Values from experiment

- Pr0.87Fe4Sb12 (Im-3, filled skutterudite, per Fe site, from high-temperature susceptibility, for Fe): effective paramagnetic moment (measured) 0.69 μB
- K2Re(NCS)6 (for Re, 300 K): effective paramagnetic moment (measured) 3.05 μB
- HoCo2Si2 (for Ho): effective paramagnetic moment (measured) 10.5 μB
- DyMn6Sn6 (for Mn): effective paramagnetic moment (measured) 3.79 μB